In the laboratory, ZnCd(SeCN)4 (tetragonal) shows a density of 3.338 g/cm³.

According to lab measurements, Cu2Pb2(Te4O11)(NO3)2 (monoclinic, calculated from X-ray cell) has a density of 5.874 g/cm³.

In the laboratory, Ca3(AsO4)2 (293 K) shows a density of 3.62 g/cm³.

In the laboratory, Ag2HgI4 (α (high-temperature, disordered sphalerite-like)) shows a density of 5.93 g/cm³.